| Crystal | Forbidden gap (eV) |
|---|---|
| purple plague (AuAl₂) | 0 |
| La₂Au₃Sn₆ | 0 |